MgSiO3 (ilmenite) by measurement -> elastic constant C25 -24 GPa
CaSO4(H2O)2 (gypsum, 298 K) by measurement -> elastic constant C25 6.9 GPa